Reported measurements

Fe3Al2(SiO4)3 (almandine garnet, adiabatic) by measurement -> bulk modulus 180 GPa
Ba2FeMoO6 (I4/mmm, tetragonal double perovskite, equation-of-state fit to 4.7 GPa, pressure derivative 4, 290 K) by measurement -> bulk modulus 190 GPa